Experimental results

As measured, ZnSe (polycrystal, near infrared transmission peak) is found to have a refractive index of 2.4.

As measured, Au (film, at 2000 nm) is found to have a refractive index of 0.55.

As measured, NaH2PO4(H2O)2 (at 589 nm, orthorhombic, single index listed) is found to have a refractive index of 1.4629.

As measured, MnGaF5(H2O)7 (biaxial negative, single value given) is found to have a refractive index of 1.45.

As measured, ScBO3 (R-3c, calcite type, in the basal plane) is found to have a refractive index of 1.872.

As measured, MgSiF6(H2O)6 (at 656 nm, in the basal plane) is found to have a refractive index of 1.3427.

As measured, Be2(AsO4)(OH)(H2O)4 (at 589 nm, bearsite, middle principal value) is found to have a refractive index of 1.502.

AlN (at 500 nm, in the basal plane, 300 K) was studied experimentally, and its refractive index equals 2.172.

As measured, SmCl3(H2O)6 (P2/c, at 589 nm, greatest principal value) is found to have a refractive index of 1.573.

As measured, LaF3 (film, at 550 nm, substrate at 300 C) is found to have a refractive index of 1.65.

As measured, CaMg(UO2)(CO3)3(H2O)12 (at 589 nm, swartzite, middle principal value) is found to have a refractive index of 1.51.

As measured, Na2Ti2Si2O9 (at 589 nm, lorenzenite, greatest principal value) is found to have a refractive index of 2.03.